composition, source, density [g/cm³]
"SiO2 (β-tridymite, calculated from X-ray cell)", measured, 2.197
"K2Cd(CN)4 (Fd-3m, H11 (spinel type))", measured, 1.847
U(SO4)2(H2O)4 (Pnma), measured, 3.6
"CoAs3 (Im-3, skutterudite, calculated from X-ray cell)", measured, 6.821
"Ag5Te3 (P6/mmm, stuetzite)", measured, 8
"Ce3Co0.5SnS7 (hexagonal, calculated from lattice parameters)", measured, 4.913
"ThO2 (Fm-3m, fluorite)", measured, 10.05
BN (hexagonal), measured, 2.29
CeB6, measured, 4.82
Ba (0 K), measured, 3.634
Pt (bulk literature value), measured, 21.5
Ba2P2O7 (293 K), measured, 3.9
ZnF2(H2O)4 (orthorhombic), measured, 2.3
"CuS (P63/mmc, covellite)", measured, 4.6
"As2O3 (arsenolite, listed as specific gravity)", measured, 3.865
Cd (298 K), measured, 8.7
"SnI4 (cubic, 298 K)", measured, 4.46
"FeCO3 (siderite, specific gravity of mineral)", measured, 3.85
GaSb (293 K), measured, 5.619
KMg3AlSi3O10(OH)2 (phlogopite), measured, 2.82
"SeF3NbF6 (R3, X-ray density)", measured, 3.15
"Cu (polycrystal, standard annealed copper wire, 293 K)", measured, 8.89
"Sn (white tin, β)", measured, 7.29
"SbTa0.17Nb0.83O4 (stibiocolumbite, natural crystal, composition from analysis)", measured, 5.98